Values from experiment

Researchers measured H2 (solid) and found that its Debye temperature is 122 K. Researchers measured Ni (298 K) and found that its Debye temperature is 345 K. Researchers measured Sm0.75Y0.25S (Fm-3m, NaCl structure, from measured elastic constants, elastic) and found that its Debye temperature is 307 K. When RbCl (from elastic constants, elastic) is measured, the Debye temperature is 162 K. When Mg (from measured elastic constants extrapolated from 4.2 K to 0 K, elastic, 0 K) is measured, the Debye temperature is 386 K. Researchers measured Mn0.56V0.42O (Fm-3m, NaCl type) and found that its Debye temperature is 326 K. Researchers measured Sn24P19.3Br8 (inverse clathrate, from 16i framework site only, diffraction) and found that its Debye temperature is 260 K. When Bi is measured, the Debye temperature is 119 K. Researchers measured Pt (fit where Cv is about half the Dulong-Petit value, calorimetric) and found that its Debye temperature is 230 K. Researchers measured In (extrapolated to infinite temperature) and found that its Debye temperature is 109 K. Researchers measured Xe (Fm-3m, fcc) and found that its Debye temperature is 64 K. Researchers measured RbI (from elastic constants, elastic) and found that its Debye temperature is 103 K. When Sn (fitted to room-temperature data, calorimetric, 298 K) is measured, the Debye temperature is 170 K. Researchers measured Ta (mostly from low-temperature calorimetry) and found that its Debye temperature is 240 K. When H2 (para-hydrogen, from heat capacity near T = half theta, calorimetric) is measured, the Debye temperature is 115 K. Researchers measured CsI (Pm-3m, CsCl structure, elastic, 298 K) and found that its Debye temperature is 126 K. When Sn (Bloch-Gruneisen resistive temperature, room-temperature value, resistivity, 293 K) is measured, the Debye temperature is 187 K. When PbMo6S8 (effective value at 4.2 K, approximate, calorimetric, 4.2 K) is measured, the Debye temperature is 200 K. When Pb0.94Mn0.06Te (elastic) is measured, the Debye temperature is 160 K. Researchers measured Rb (from measurements near half the Debye temperature) and found that its Debye temperature is 60 K. Researchers measured AlN (hexagonal) and found that its Debye temperature is 950 K. Researchers measured RbI (for T near half the Debye temperature, calorimetric) and found that its Debye temperature is 115 K. When Hf (calorimetric) is measured, the Debye temperature is 195 K. When Os (hcp, calorimetric, 298 K) is measured, the Debye temperature is 400 K. Researchers measured ZrZn2 (Fd-3m, polycrystal, cubic Laves phase, MgCu2 type, at 0 K, zero field, calorimetric) and found that its Debye temperature is 327 K. Researchers measured In (for T near half the Debye temperature, calorimetric) and found that its Debye temperature is 140 K. When W (at T about half the Debye temperature, calorimetric) is measured, the Debye temperature is 315 K. When Au (Debye curve fitted at T near the Debye temperature, calorimetric) is measured, the Debye temperature is 180 K. Researchers measured FeSb2 (from temperature dependence of isomer shift, Debye approximation) and found that its Debye temperature is 380 K. Researchers measured BaSnO3 (ceramic, cubic, elastic) and found that its Debye temperature is 522 K. When Pb (Fm-3m, fcc) is measured, the Debye temperature is 102 K. When MoS2 (from measurements near half the Debye temperature) is measured, the Debye temperature is 290 K.